Measured properties

compound, source, activation energy of diffusion [eV]
"Si (diffusion component via neutral defects, neutral As, for As)", experimental, 3.44
"Cu (vacancy mechanism, annealed crystal, for Cu)", experimental, 2.2
"Al (fcc, self-diffusion, for Al)", experimental, 1.28
"KCl (low-temperature region, BiCl3 surface source, attributed to interstitial Bi3+, for Bi)", experimental, 0.63
"SiC (β, lattice diffusion, for Si)", experimental, 9.4419
Ge (for As), experimental, 3
"Ge (interstitial solute, for Fe)", experimental, 1.1
"InAs (for Ag, 723 to 1173 K)", experimental, 0.26
"Ni (dilute solute, about 1% alloy diffusion couple, for Mn)", experimental, 2.902
"Cd (P63/mmc, hcp, for Cd, along c, 420 to 600 K)", experimental, 0.81
"Mo (for H, 522 to 622 K)", experimental, 0.3643
Zn (for Zn), experimental, 0.94668
In2O3 (for O), experimental, 1.8
"Si (extrinsic, As-doped 3e19 cm-3, for Si, 1143 to 1343 K)", experimental, 4.35
"Bi2Te3 (for Cu, in the basal plane)", experimental, 0.2
"KCl (powder, for Pb, 548 to 738 K)", experimental, 1.11
"Fe (Im-3m, alpha (bcc), for C)", experimental, 0.82914
"Sn (I41/amd, white tin, for Zn)", experimental, 0.513
"Fe (bcc, for Fe)", experimental, 2.4934
"Fe (Fm-3m, γ, for Mn)", experimental, 2.9054
KCl (for Cu), experimental, 1.3098
"Si (interstitial oxygen, 350 C to melting point, for O)", experimental, 2.53
"PbTe (Pb-rich crystal, for Pb, 793 to 1002 K)", experimental, 1.04
"AlAs (film, AlAs limit of GaAs/AlAs interdiffusion, As-rich anneal, for Ga, 1123 to 1373 K)", experimental, 3.6
"LiF (lower-temperature range, for Li, 633 to 833 K)", experimental, 0.71
"SiO2 (amorphous, silica glass, for He, 297 to 1307 K)", experimental, 0.2868
"CoSi2 (polycrystal, for P, 873 to 1073 K)", experimental, 2.6
"Ag (for H, 950 to 1120 K)", experimental, 0.3119
"Ag2O (powder, pressed powder, for Ag, 293 to 433 K)", experimental, 0.3
"PbS (S excess, for Pb, 773 to 1073 K)", experimental, 1.4
"Ni (0-0.9 at.% Ti, for Ti, 1373 to 1573 K)", experimental, 2.65
"SiO2 (amorphous, film, Cu ion drift mobility under 1 MV/cm, thermal oxide, for Cu, 523 to 623 K)", experimental, 0.92